Measured properties

| formula | unit cell, lab-measured |
|---|---|
| LaCo0.75W0.25O3 (orthorhombic) | a = 5.586 Å, b = 5.628 Å, c = 7.983 Å |
| SiSe2 | a = 9.669 Å, b = 5.998 Å, c = 5.851 Å |